Values from experiment

When Cr5S6 (fitted over 470-580 K) is measured, the Curie-Weiss temperature is -677 K.

When Nd2Se3 is measured, the Curie-Weiss temperature is -33 K.

Researchers measured TbO2 (face-centered cubic) and found that its Curie-Weiss temperature is -15 K.

Researchers measured EuCl2 (90 to 292 K) and found that its Curie-Weiss temperature is 0 K.

When Co0.2Zn0.8Al2O4 (Fd-3m, spinel, depends on preparation conditions) is measured, the Curie-Weiss temperature is 12 K.

Researchers measured Gd (hexagonal, along c) and found that its Curie-Weiss temperature is 317 K.

When LaSrFe0.2Ni0.8O4 (powder, K2NiF4 type, Curie-Weiss fit above 300 K) is measured, the Curie-Weiss temperature is -600 K.

Researchers measured MnBr2 (70 to 180 K) and found that its Curie-Weiss temperature is -2 K.

Researchers measured DyVO3 (distorted perovskite, annealed sample) and found that its Curie-Weiss temperature is 0 K.

Researchers measured Fe2O3 (Cr2O3 type) and found that its Curie-Weiss temperature is -2000 K.

Researchers measured RbNiF3 and found that its Curie-Weiss temperature is -130 K.

Researchers measured Mn0.54Rh0.46 and found that its Curie-Weiss temperature is 150 K.

Researchers measured La1.99Sr0.01Cu0.98Mn0.02O4 (Mn-doped, Curie-Weiss term dominated by Mn ions) and found that its Curie-Weiss temperature is -8 K.

Researchers measured Cs2Cr(SO4)2(H2O)6 and found that its Curie-Weiss temperature is -0 K.

Researchers measured MgCr2O4 (spinel) and found that its Curie-Weiss temperature is -370 K.

Researchers measured La0.95Ba0.05Mn0.95Ti0.05O3 (orthorhombic perovskite, approximate, low-temperature modification) and found that its Curie-Weiss temperature is 74 K.

When GeCo2O4 (spinel) is measured, the Curie-Weiss temperature is 80 K.

When FeCl2(H2O)2 (along perpendicular to alpha axis (alpha in ac plane, 32° from c)) is measured, the Curie-Weiss temperature is 5 K.

Researchers measured HoPd2Si (Pnma, Fe3C type) and found that its Curie-Weiss temperature is 2 K.

When RbNiCl3 is measured, the Curie-Weiss temperature is -130 K.

When TbB4 (P4/mbm, UB4 type, grown from Al flux) is measured, the Curie-Weiss temperature is -22 K.

When CoCl2(H2O)2 (along a) is measured, the Curie-Weiss temperature is -29 K.

When GaTa4Se8 (F-43m, polycrystal, Curie-Weiss fit 70-300 K, at 1 T) is measured, the Curie-Weiss temperature is -86.2 K.

Researchers measured Cr2As (P4/nmm, Cu2Sb type (C38)) and found that its Curie-Weiss temperature is -2067 K.

When Ni (paramagnetic Curie temperature, extrapolated from above Tc) is measured, the Curie-Weiss temperature is 650 K.

When NaFeF4 (powder, fit above 450 K) is measured, the Curie-Weiss temperature is -325 K.

Researchers measured EuAu2Si2 and found that its Curie-Weiss temperature is -5 K.

When Cs2Cr(SO4)2 is measured, the Curie-Weiss temperature is -16 K.

When HoNiSi3 is measured, the Curie-Weiss temperature is -52 K.

When Ag2NiAlF7 is measured, the Curie-Weiss temperature is -29 K.

When Tb(Ni0.4Co0.6)2B2C is measured, the Curie-Weiss temperature is 18 K.

Researchers measured Ag2NiCrF7 (weberite type) and found that its Curie-Weiss temperature is -28 K.